Values from experiment

| composition | thermal conductivity [W/(cm K)], measured |
|---|---|
| Zn (solid at its freezing point, 693 K) | 1 |
| Ag (purity at least 99.9%, 3 K) | 115 |
| Ta | 0.6 |
| Mo (purity at least 99.9%, 100 K) | 1.8 |
| ZnS (F-43m, zinc blende) | 0.17 |
| Au (purity at least 99.9%, 1 K) | 4.4 |
| Fe (commercial purity, typical value, 298 K) | 0.7 |
| GaN (film, 1e+18 carriers per cm³, n-type, HVPE film on sapphire, 300 K) | 1.4 |
| Pb (purity at least 99.9%, 300 K) | 0.35 |
| Cu (at least 99.9% pure, 6 K) | 159 |
| C (Fd-3m, diamond, Type I, 150 K) | 20 |
| Al2O3 (specimen density and purity not shown, 293.2 K) | 0.25 |
| Pt (99.999% pure, recommended value, 70 K) | 0.9 |
| Ca5(PO4)3F (fluorapatite, Nd-doped, 2 mol% of Ca replaced, in the basal plane) | 0.024 |
| C (Fd-3m, diamond, type IIa, 70 K) | 119 |
| B (R-3m, beta-rhombohedral, approximate maximum, sample with 0.1% carbon and dislocations, 50 K) | 3 |
| ThO2 (573 K) | 0.06 |
| Ru (hcp, 283 to 373 K) | 1 |
| Au (at 273 or 293 K) | 3.1 |
| Al2O3 (R-3c, corundum, ruby, about 0.05 wt% Cr2O3, 300 K) | 0.42 |
| Fe3O4 (magnetite, annealed, vacancy concentration 2e17 cm-3, 118.43 K) | 0.13 |
| Al2O3 (polycrystal, 98% dense, 99.5% pure, 100 K) | 1.3 |
| InAs0.9P0.1 (polycrystal, melt-grown, 300 K) | 0.12 |
| Dy (ferromagnetic side of the transition, along c, 88 K) | 0.12 |